{"formula": "Mo (Im-3m, bcc, 90 K)", "source": "lab-measured", "thermal conductivity [W/(m K)]": 183}
{"formula": "Pd (Fm-3m, fcc, 293 K)", "source": "lab-measured", "thermal conductivity [W/(m K)]": 70}
{"formula": "Cu (298 K)", "source": "lab-measured", "thermal conductivity [W/(m K)]": 390}
{"formula": "Cu (polycrystal, annealed)", "source": "lab-measured", "thermal conductivity [W/(m K)]": 400}
{"formula": "SiC (ceramic, sintered and hot isostatically pressed, 1273 K)", "source": "lab-measured", "thermal conductivity [W/(m K)]": 45}
{"formula": "AlN (ceramic, commercial sintered grade)", "source": "lab-measured", "thermal conductivity [W/(m K)]": 200}
{"formula": "Ge2Sb2Te5 (film, fcc, 298 K)", "source": "lab-measured", "thermal conductivity [W/(m K)]": 0.45}
{"formula": "U (700 K)", "source": "lab-measured", "thermal conductivity [W/(m K)]": 34}
{"formula": "PbSe (Fm-3m, rock-salt, undoped, total, 298 K)", "source": "lab-measured", "thermal conductivity [W/(m K)]": 2.1}
{"formula": "Mo2N (Pm-3m, Fe4N type)", "source": "lab-measured", "thermal conductivity [W/(m K)]": 18}
{"formula": "Si (amorphous)", "source": "lab-measured", "thermal conductivity [W/(m K)]": 1}
{"formula": "Si (700 K)", "source": "lab-measured", "thermal conductivity [W/(m K)]": 52}